NaCl (extrinsic region, for Na) | measured | activation energy of diffusion 17.7 kcal/mol
Ti (polycrystal, β, second of two listed Arrhenius terms, for Nb, 1273 to 1873 K) | measured | activation energy of diffusion 73 kcal/mol
Sn (for Zn, in the basal plane, 408 to 496 K) | measured | activation energy of diffusion 21.3 kcal/mol
U (polycrystal, γ, for U, 1076 to 1342 K) | measured | activation energy of diffusion 26.7 kcal/mol
Fe (Fm-3m, γ, for C, 1173 to 1333 K) | measured | activation energy of diffusion 32.4 kcal/mol
Th (α, for He, 1173 to 1723 K) | measured | activation energy of diffusion 38 kcal/mol
TiO2 (P42/mnm, rutile, for Pb) | measured | activation energy of diffusion 58 kcal/mol
Ni (polycrystal, for C, 873 to 1673 K) | measured | activation energy of diffusion 34 kcal/mol
Cu (infinite dilution, for Ga) | measured | activation energy of diffusion 45.9 kcal/mol
ZnFe2O4 (spinel, for Fe) | measured | activation energy of diffusion 82 kcal/mol
Zn0.9965Ag0.0035 (for Zn, in the basal plane, 618 to 693 K) | measured | activation energy of diffusion 23.12 kcal/mol
Pb (for Ag) | measured | activation energy of diffusion 15 kcal/mol
Mo (self-diffusion, Mo with 0.005% Zr, for Mo) | measured | activation energy of diffusion 113 kcal/mol
KAlSi3O8 (adularia, Or98 composition, for O, 623 to 973 K) | measured | activation energy of diffusion 25.6 kcal/mol
Se (for S, in the basal plane, 333 to 363 K) | measured | activation energy of diffusion 29.9 kcal/mol
Cr0.02Fe0.98 (polycrystal, for Cr, 1073 to 1673 K) | measured | activation energy of diffusion 58.4 kcal/mol
U (Im-3m, γ, bcc, for U) | measured | activation energy of diffusion 27.5 kcal/mol
U0.11Zr0.89 (polycrystal, for U, 1173 to 1338 K) | measured | activation energy of diffusion 33.9 kcal/mol
Na (bcc, for Na) | measured | activation energy of diffusion 11.5 kcal/mol
ThO2 (for Rn, 1373 to 1773 K) | measured | activation energy of diffusion 51 kcal/mol
Fe0.9872Mn0.0128 (polycrystal, fcc, for Ni) | measured | activation energy of diffusion 66.83 kcal/mol
Al (fcc, for Al) | measured | activation energy of diffusion 34 kcal/mol
Tl (P63/mmc, hcp, for Tl, in the basal plane) | measured | activation energy of diffusion 22.6 kcal/mol
Ta (Im-3m, bcc, low-temperature term of two-exponential fit, for Ta) | measured | activation energy of diffusion 92.2 kcal/mol